Laboratory data

compound	band gap (measured) [eV]
BiOCl (indirect, optical absorption, 298 K)	3.46
Pb3O4 (n-type)	2.1